- Zr5Si4 (for Si-Si): bond length (measured) 2.47 Å
- U (α (orthorhombic), for U-U): bond length (measured) 2.77 Å
- La2(OH)4SO4(H2O)2 (powder, shortest rare earth-hydroxyl oxygen distance, for La-O): bond length (measured) 2.472 Å
- Nd0.8Sr0.2Mn0.7Co0.3O3 (Pnma, powder, orthorhombic perovskite, mean B-O, mixed Mn/Co site, freeze-dried sample, for Mn-O): bond length (measured) 1.958 Å
- Mg(OH)2 (brucite, for O-H): bond length (measured) 0.958 Å
- Mn (δ, bcc, for Mn-Mn, 1407 K): bond length (measured) 2.6679 Å
- TaC (Fm-3m, NaCl type (B1), for Ta-C): bond length (measured) 2.228 Å
- Si (Fd-3m, diamond, for Si-Si, 298 K): bond length (measured) 2.353 Å
- Hg2I2 (tetragonal, for Hg-I): bond length (measured) 2.68 Å
- Mo6S8 (R-3, Chevrel phase, average of four intracluster distances, for Mo-S): bond length (measured) 2.439 Å
- In (tetragonal A6, for In-In, 298 K): bond length (measured) 3.2513 Å
- Ti6Sn5 (P63/mmc, α, hP22, for Sn-Sn): bond length (measured) 2.845 Å
- LiLuGeO4 (Pnma, olivine type, average over LuO6 octahedron, for Lu-O): bond length (measured) 2.241 Å
- Rh (cF4, for Rh-Rh, 298 K): bond length (measured) 2.689 Å
- Ti3AlC (Pm-3m, perovskite, for Ti-Ti): bond length (measured) 2.94 Å
- CdS (zincblende or wurtzite form, not distinguished, for Cd-S): bond length (measured) 2.52 Å
- KMnF3 (Pm-3m, cubic perovskite, for Mn-F): bond length (measured) 2.095 Å
- K2Mo8O16 (Mo(2)-O(2), distorted clusters, for Mo-O): bond length (measured) 2.093 Å
- In4Te3 (orthorhombic, for In-In): bond length (measured) 2.78 Å
- Ba1.14Mo8O16 (triclinic, Mo(2)-O(1'), distorted clusters, for Mo-O): bond length (measured) 2.038 Å
- PtS (P42/mmc, cooperite, for Pt-S): bond length (measured) 2.32 Å
- ScVO4 (I41/amd, zircon type, shorter of two sets of four M-O distances, for Sc-O): bond length (measured) 2.12 Å
- KCuF3 (distorted perovskite, shortest of three Cu-F distances, for Cu-F): bond length (measured) 1.89 Å
- AmSi1.88 (I41/amd, powder, alpha-ThSi2 type, shortest of two distances, for Si-Si): bond length (measured) 2.27 Å
- CaTe (Fm-3m, rock-salt, for Ca-Te): bond length (measured) 3.172 Å
- Te (α-Se type, within the chain, for Te-Te): bond length (measured) 2.83 Å
- Zn (hcp, shorter of two near-neighbour distances, for Zn-Zn): bond length (measured) 2.65 Å
- WSe2 (CdX2 type, for W-Se): bond length (measured) 2.526 Å
- Cs2MnF5 (P4/mmm, terminal F, for Mn-F): bond length (measured) 1.856 Å
- K2Se (Fm-3m, antifluorite, for K-Se): bond length (measured) 3.33 Å
- Ba3(P3O9)2(H2O)6 (P-1, mean over first 9-coordinate Ba site, for Ba-O): bond length (measured) 2.85 Å
- Mn2TaO3 (P6/mmm, powder, hexagonal, for Mn-O): bond length (measured) 2.36 Å